composition & method & superconducting temperature [K] \\
\hline
Sb2Zr3 & experiment & 1.74 \\